Reported measurements

Task: give the experimental result for ErFeO3 (Er sublattice ordering only).
Answer: Néel temperature 4.3 K

Task: give the experimental result for CeRu2Al10 (Cmcm, YbFe2Al10 type, approximate).
Answer: Néel temperature 27 K

Q: What Néel temperature has been measured for LaMnO3 (approximate)?
A: 150 K.

Task: give the experimental result for Ca3Mn2Ge3O12 (tetragonal garnet).
Answer: Néel temperature 13.5 K

Q: What Néel temperature has been measured for CaFe2As2?
A: 172 K.

Q: What Néel temperature has been measured for Fe3F8(H2O)2 (ordering of Fe3+ sublattice; Fe2+ stays paramagnetic)?
A: 157 K.

Task: give the experimental result for Dy (bulk, transition to spiral phase).
Answer: Néel temperature 178 K

Task: give the experimental result for Li5OsO6 (C2/m).
Answer: Néel temperature 40 K

Task: give the experimental result for FeF2 (P42/mnm, rutile).
Answer: Néel temperature 78.3 K

Task: give the experimental result for HoFeO3 (orthoferrite, canted antiferromagnet, printed as Tc).
Answer: Néel temperature 643 K

Q: What Néel temperature has been measured for MnF3?
A: 47 K.

Task: give the experimental result for MnSc2S4 (spinel, upper of two transitions).
Answer: Néel temperature 2.3 K

Q: What Néel temperature has been measured for Cr2S3?
A: 122 K.

Q: What Néel temperature has been measured for URu2Si2 (approximate, spin-density-wave transition)?
A: 17.5 K.

Task: give the experimental result for ErNi2B2C (incommensurate spin-density wave).
Answer: Néel temperature 6 K

Task: give the experimental result for MnAs0.88P0.12 (Pnma, MnP type, onset of spiral spin structure).
Answer: Néel temperature 220 K